- ZrO2 (film, at 500 nm, orthorhombic, annealed in air at 1073 K): refractive index (experimental) 2.1
- GaP (polycrystal, at 1030 nm, Se- or Te-doped, n~1e18 cm-3, 300 K): refractive index (experimental) 3.1
- BaCa(CO3)2 (at 589 nm, alstonite, mean value, middle principal value): refractive index (experimental) 1.7
- Fe2.121Ca0.75Mn0.081Mg0.048Al2(SiO4)3 (Ia-3d, at 589 nm, garnet (almandine), natural lunar grain): refractive index (experimental) 1.8
- BaHPO4 (orthorhombic, single value): refractive index (experimental) 1.6
- Er2Ge2O7 (at 589 nm, α, least principal value): refractive index (experimental) 1.9
- NH4In(SO4)2(H2O)12 (at 718 nm, alum, 290 to 294 K): refractive index (experimental) 1.5
- S (at 589 nm, sulfur (mineral), middle principal value): refractive index (experimental) 2